{"formula": "GaAs (for Cu)", "source": "experimental", "activation energy of diffusion [eV]": 0.52}
{"formula": "PbTe (for Sn, 523 to 773 K)", "source": "experimental", "activation energy of diffusion [eV]": 1.6}
{"formula": "Si (amorphous, film, undoped a-Si:H, 14 at.% H, for H)", "source": "experimental", "activation energy of diffusion [eV]": 1.6}
{"formula": "CsI (for Tl, 713 to 843 K)", "source": "experimental", "activation energy of diffusion [eV]": 1.1}
{"formula": "Zr (Im-3m, polycrystal, β, for Cr, 1209 to 1409 K)", "source": "experimental", "activation energy of diffusion [eV]": 1.4}
{"formula": "Ni (for Ni)", "source": "experimental", "activation energy of diffusion [eV]": 2.9}
{"formula": "Nb2O5 (α, oxygen pressure 1 atm, for O, 1123 to 1473 K)", "source": "experimental", "activation energy of diffusion [eV]": 2.1}
{"formula": "Si (approximate value, interstitial oxygen, for O)", "source": "experimental", "activation energy of diffusion [eV]": 2.5}
{"formula": "Be (P63/mmc, hcp, for Be, in the basal plane)", "source": "experimental", "activation energy of diffusion [eV]": 1.6}
{"formula": "Si (for B)", "source": "experimental", "activation energy of diffusion [eV]": 3.7}
{"formula": "Si (interstitial O, for O)", "source": "experimental", "activation energy of diffusion [eV]": 2.5}
{"formula": "Zr (for N, 1193 to 1913 K)", "source": "experimental", "activation energy of diffusion [eV]": 1.3}
{"formula": "Se (amorphous, for Zn)", "source": "experimental", "activation energy of diffusion [eV]": 0.29}
{"formula": "Ti (β, for H, 1173 to 1293 K)", "source": "experimental", "activation energy of diffusion [eV]": 0.29}
{"formula": "MgO (for O, 1273 to 1423 K)", "source": "experimental", "activation energy of diffusion [eV]": 3.6}
{"formula": "Si (approximate value, for Si)", "source": "experimental", "activation energy of diffusion [eV]": 4.9}
{"formula": "Si (amorphous, film, intrinsic, self-ion-implanted, H peak 3e20 cm-3, for H, 653 to 913 K)", "source": "experimental", "activation energy of diffusion [eV]": 1.9}
{"formula": "KCl (for Tl, 823 to 1003 K)", "source": "experimental", "activation energy of diffusion [eV]": 1.7}
{"formula": "TaH0.66 (β, for H, 123 to 268 K)", "source": "experimental", "activation energy of diffusion [eV]": 0.11}
{"formula": "ZnCr2O4 (Fd-3m, spinel, 65Zn tracer, for Zn)", "source": "experimental", "activation energy of diffusion [eV]": 3.7}
{"formula": "GaSb (for Cd, 913 to 1073 K)", "source": "experimental", "activation energy of diffusion [eV]": 0.72}
{"formula": "Ta (bcc, dilute limit, for T)", "source": "experimental", "activation energy of diffusion [eV]": 0.17}
{"formula": "Ni (Fm-3m, fcc, for Ni)", "source": "experimental", "activation energy of diffusion [eV]": 3}
{"formula": "Ti (Im-3m, β, below about 1200 C, for Sc)", "source": "experimental", "activation energy of diffusion [eV]": 1.4}
{"formula": "Li (for Pb)", "source": "experimental", "activation energy of diffusion [eV]": 1.1}
{"formula": "Fe (α, for H)", "source": "experimental", "activation energy of diffusion [eV]": 0.08}
{"formula": "Cr (solid solution, for C, 1073 to 1773 K)", "source": "experimental", "activation energy of diffusion [eV]": 1.2}
{"formula": "TiCuH1.4 (amorphous, for H, 150 to 207 K)", "source": "experimental", "activation energy of diffusion [eV]": 0.09}
{"formula": "Pt (at 0.55-0.75 of melting point, for Au)", "source": "experimental", "activation energy of diffusion [eV]": 2.6}
{"formula": "Si (for Cr, 1373 to 1523 K)", "source": "experimental", "activation energy of diffusion [eV]": 1}
{"formula": "Fe (α, bcc, for C)", "source": "experimental", "activation energy of diffusion [eV]": 0.83}
{"formula": "Ni (low concentration, for Ti)", "source": "experimental", "activation energy of diffusion [eV]": 2.7}